Measured properties

Al3O3N (spinel, 298 K) | lab-measured | Young's modulus 330 GPa
SiC (fibre) | lab-measured | Young's modulus 430 GPa
Ta2AlC (211 MAX phase) | lab-measured | Young's modulus 292 GPa
Mg (298 K) | lab-measured | Young's modulus 42.2 GPa
Cs (Im-3m, bcc) | lab-measured | Young's modulus 1.75 GPa
Cu (polycrystal, pipe material, 294 K) | lab-measured | Young's modulus 110 GPa
CaB6 (298 K) | lab-measured | Young's modulus 451 GPa
In (298 K) | lab-measured | Young's modulus 10.5 GPa
Al2O3 (ceramic, cutting tool ceramic) | lab-measured | Young's modulus 380 GPa
W (drawn wire) | lab-measured | Young's modulus 400 GPa
BaF2 (polycrystal, cubic, 293 K) | lab-measured | Young's modulus 65 GPa
Pt | lab-measured | Young's modulus 160 GPa
Zr (P63/mmc, hcp α, along c) | lab-measured | Young's modulus 125 GPa
Ir (1073 K) | lab-measured | Young's modulus 456 GPa
SiO2 (amorphous, fused silica, 298 K) | lab-measured | Young's modulus 76.7 GPa
Si (film 255 nm thick, along [110]) | lab-measured | Young's modulus 171 GPa